[lab-measured] Cu2(OH)3Cl (R-3m, paratacamite): unit cell = a = 13.68 Å, c = 13.98 Å
[lab-measured] NaTl2Bi(NO2)6 (Fm-3, K3Co(NO2)6 type): unit cell = a = 11.01 Å
[lab-measured] YbRh1.4Sn4.6 (Pm-3n, Pr3Rh4Sn13 type): unit cell = a = 9.692 Å
[lab-measured] UFeO4 (orthorhombic): unit cell = a = 4.88 Å, b = 11.93 Å, c = 5.11 Å
[lab-measured] Pb2P2S6 (monoclinic): unit cell = b = 7.46 Å
[lab-measured] MnHfF6 (powder, cubic indexing, Z = 4): unit cell = a = 8.16 Å
[lab-measured] CeCo4B4 (P42/nmc, 298 K): unit cell = a = 5.059 Å
[lab-measured] TlInS2 (R-3m, α-NaFeO2 type, 298 K): unit cell = a = 3.83 Å, c = 22.23 Å
[lab-measured] Gd2SiO5 (monoclinic P21/c): unit cell = a = 9.131 Å, b = 7.045 Å, c = 6.749 Å
[lab-measured] ErNi2B2C (tetragonal, 11B-enriched, approximate): unit cell = a = 3.5 Å, c = 10.5 Å
[lab-measured] ThZn4 (body-centred tetragonal): unit cell = a = 4.273 Å, c = 10.309 Å
[lab-measured] Tb3Fe0.5SnS7 (hexagonal): unit cell = a = 9.665 Å, c = 6.167 Å
[lab-measured] Al2CuMg (S phase, orthorhombic): unit cell = a = 4.008 Å, b = 9.249 Å, c = 7.154 Å
[lab-measured] La6Ge3S14 (Dy6Ge2.5S14 type): unit cell = a = 10.38 Å, c = 5.81 Å
[lab-measured] PtSb2 (300 K): unit cell = a = 6.43 Å
[lab-measured] Zn0.98Si0.02O (P63mc, powder, wurtzite, 298 K): unit cell = a = 3.253 Å